Task: give the experimental result for PdTe2 (P-3m1, powder, Cd(OH)2 type, 293 to 557 K).
Answer: volume thermal expansion coefficient 57 10⁻⁶/K